Experimental results

| composition | unit cell, measured |
|---|---|
| PbBi2S4 (galenobismutite) | a = 11.802 Å |
| Pr2Fe14B | a = 8.81 Å, c = 12.27 Å |
| MgTe (P63mc, wurtzite, 300 K) | a = 4.53 Å, c = 7.406 Å |
| (CeO2)0.98(Sm2O3)0.02 (Fm-3m, fluorite) | a = 5.432 Å |
| KNO3 (niter (aragonite type), Pmcn setting) | a = 5.42 Å, b = 9.17 Å, c = 6.45 Å |
| Na7K3Mg2(SO4)6(NO3)2(H2O)6 (humberstonite) | a = 10.9 Å, c = 24.41 Å |
| NbC0.838 | a = 4.458 Å |
| CaK2P4O12 (I-4) | a = 7.364 Å, c = 9.899 Å |